Reported measurements

| compound | thermal conductivity [W/(m K)], experimental |
|---|---|
| SnSe (hole-doped with Na, total, approximate, along b, 773 K) | 0.55 |
| C (Fd-3m, diamond, type IIa, representative values, 298.2 K) | 2320 |
| Al (fcc) | 225 |
| Ag (highest-purity specimen, 300 K) | 424 |
| Nb (Im-3m, A2, 373 K) | 54.4 |
| Gd3Ga5O12 (Nd-doped) | 7.4 |
| As2S3 (amorphous, glass, 313 K) | 0.1674 |
| C (graphite, pyrolytic, in the basal plane, 300 K) | 1950 |